Measured properties

[experimental] VTiO3OH (tivanite): unit cell = a = 7.494 Å, b = 4.552 Å, c = 10.005 Å
[experimental] CdS: unit cell = a = 4.136 Å, c = 6.713 Å
[experimental] BaNH (rocksalt-based): unit cell = a = 5.84 Å
[experimental] V3Ni (Pm-3n, Cr3Si type (A15)): unit cell = a = 4.712 Å
[experimental] (Na0.66Zr0.33)2P2O7 (orthorhombic): unit cell = a = 6.867 Å, b = 12.345 Å, c = 27.527 Å
[experimental] TmRhSn (P-62m, Fe2P type): unit cell = a = 7.534 Å, c = 3.67 Å
[experimental] LaMn0.67Cr0.33O3 (GdFeO3 type, perovskite-type subcell, not the full orthorhombic cell): unit cell = a = 3.905 Å
[experimental] (N4O6)(Fe(NO3)4)2: unit cell = a = 10.419 Å, b = 19.93 Å, c = 14.435 Å
[experimental] BaFCl (E01 type): unit cell = a = 4.38 Å, c = 7.23 Å
[experimental] Na2Mg3Si6O16(H2O)8 (loughlinite, crystal system uncertain): unit cell = c = 5.3 Å
[experimental] Bi2Sr2Ca2Cu3O10 (2223): unit cell = a = 5.39 Å, b = 5.4 Å, c = 37 Å
[experimental] CuAuTe4 (kostovite): unit cell = a = 16.5 Å, b = 8.84 Å, c = 4.42 Å
[experimental] CrCl3 (R-3, rhombohedral, hexagonal axes, below 240 K transition): unit cell = a = 5.942 Å, c = 17.333 Å
[experimental] La0.667Ca0.333Mn0.95Fe0.05O3 (powder, orthorhombic perovskite): unit cell = a = 5.46 Å, b = 7.706 Å, c = 5.466 Å
[experimental] PrPt5 (P6/mmm, CaCu5 type, approximate value): unit cell = a = 5.35 Å, c = 4.39 Å
[experimental] Cs2CuCl2Br2 (orthorhombic, 20 K): unit cell = a = 9.948 Å, b = 7.633 Å, c = 12.56 Å
[experimental] Rb4P4O12Te(OH)6(H2O)2: unit cell = a = 10.049 Å, b = 11.73 Å, c = 17.34 Å
[experimental] CrNbO4 (P42/mnm, rutile type): unit cell = a = 4.64 Å, c = 3 Å
[experimental] K3Bi (P63/mmc, DO18): unit cell = a = 6.19 Å, c = 10.95 Å
[experimental] Rb2.58Al21.81O34 (β-Al2O3): unit cell = a = 5.597 Å, c = 22.877 Å
[experimental] HgGa2Te4 (I-42m, β): unit cell = a = 6.025 Å, c = 12.037 Å
[experimental] CaAl2O4 (monoclinic): unit cell = b = 8.055 Å, c = 15.25 Å
[experimental] Pb(Zn0.0667Nb0.1333Zr0.4Ti0.4)O3 (ceramic, tetragonal perovskite, undoped, coexisting with rhombohedral phase): unit cell = a = 3.987 Å, c = 4.016 Å
[experimental] W2B5 (hexagonal W2B5): unit cell = a = 2.982 Å, c = 13.87 Å